Laboratory data

## CdS (at 400 nm, hexagonal)
Experimental results
refractive index: 2.5

## Mg(UO2)2(PO4)2(H2O)8 (at 589 nm, saléeite, least principal value)
Experimental results
refractive index: 1.6

## Na2Fe(SO4)2(OH)(H2O)3 (at 589 nm, sideronatrite, single listed index)
Experimental results
refractive index: 1.5

## NaNO2 (at 435.8 nm, middle principal value)
Experimental results
refractive index: 1.4

## KAlSi3O8 (at 589 nm, microcline, least principal value)
Experimental results
refractive index: 1.5

## K6Ce4(SO4)9(H2O)8 (C2/c, at 488 nm, monoclinic, least principal value, 298 K)
Experimental results
refractive index: 1.6

## PbSO4 (at 589 nm, anglesite, birefringent, single value)
Experimental results
refractive index: 1.9

## LiInS2 (at 650 nm, along a)
Experimental results
refractive index: 2.2

## (NH4)2Ni(SO4)2(H2O)6 (at 589 nm, monoclinic, middle principal value)
Experimental results
refractive index: 1.5

## GaN (P63mc, at 555 nm, wurtzite, 300 K)
Experimental results
refractive index: 2.4

## KFe3AlSi3O10(OH)2 (C2/m, at 589 nm, annite-1M, synthetic end-member, least principal value)
Experimental results
refractive index: 1.6

## Ba2TiSi2O8 (at 589 nm, fresnoite, along c)
Experimental results
refractive index: 1.8

## SiC
Experimental results
refractive index: 2.6

## MnHAsO4(H2O) (P21/c, at 589 nm, krautite, greatest principal value)
Experimental results
refractive index: 1.7

## KAl3Si3O10(OH)2 (at 589 nm, muscovite, middle principal value)
Experimental results
refractive index: 1.6

## Zn3(PO4)2(H2O)4 (Pnma, at 589 nm, hopeite, greatest principal value)
Experimental results
refractive index: 1.6